Experimental results

- SbTaO4 (at 589 nm, stibiotantalite, least principal value): refractive index (lab-measured) 2.3
- CaAl3(PO4)2(OH)5(H2O) (at 589 nm, crandallite, USA sample, in the basal plane): refractive index (lab-measured) 1.6
- Au (at 4000 nm): refractive index (lab-measured) 0.8
- Pb3U8O27(H2O)10 (Pban, at 589 nm, masuyite, middle principal value): refractive index (lab-measured) 1.9
- LiNdP4O12 (C2/c, monoclinic, greatest principal value): refractive index (lab-measured) 1.6
- Ca4Mg(AsO3OH)2(AsO4)2(H2O)4 (at 589 nm, irhtemite, least principal value): refractive index (lab-measured) 1.6
- GaN (P63mc, wurtzite, far infrared, below TO phonon (static), in the basal plane, 298 K): refractive index (lab-measured) 3.1
- SiO2 (amorphous, film, visible region): refractive index (lab-measured) 1.5
- SiO2 (amorphous, fused silica, visible spectrum): refractive index (lab-measured) 1.5
- BeO (at 129-540 GHz): refractive index (lab-measured) 2.6
- Rb2Mn(SO4)2(H2O)6 (at 718 nm, greatest principal value): refractive index (lab-measured) 1.5
- Fe (at 150 nm, 298 K): refractive index (lab-measured) 0.94
- Mg2Al4Si5O18 (at 589 nm, cordierite, least principal value): refractive index (lab-measured) 1.5
- CdSe (film, at 1000 nm): refractive index (lab-measured) 2.5
- Si (at 1e+06 nm, at 300 GHz, partly sample-dependent): refractive index (lab-measured) 3.4
- Mg1.32Fe0.68SiO4 (Pnma, at 589 nm, olivine, middle principal value): refractive index (lab-measured) 1.7
- ZrSiO4 (I41/amd, at 589 nm, zircon, depends strongly on impurities, greatest principal value): refractive index (lab-measured) 2
- CaFe3Si2O8(OH) (at 589 nm, ilvaite, greatest principal value): refractive index (lab-measured) 1.9
- Al2Si4O10(OH)2 (at 589 nm, pyrophyllite, middle principal value): refractive index (lab-measured) 1.6
- SiO2 (amorphous, film, as-deposited PECVD at 300 C, slightly silicon-rich): refractive index (lab-measured) 1.5
- Mn2Cl(OH)3 (Pnma, kempite, orange filter, least principal value): refractive index (lab-measured) 1.7
- Mn3O4 (I41/amd, at 671 nm, hausmannite, along c): refractive index (lab-measured) 2.1
- Fe2(SO4)3(H2O)9 (at 589 nm, middle principal value): refractive index (lab-measured) 1.5
- CaSnSiO5 (at 589 nm, malayaite, single value given for biaxial mineral): refractive index (lab-measured) 1.8